Reported measurements

compound, source, magnetic order
"TbFe2Ge2 (I4/mmm, polycrystal, ThCr2Si2 type, at low fields)", measured, antiferromagnetic
"FePd3 (Pm-3m, Cu3Au type, atomically ordered)", measured, ferromagnetic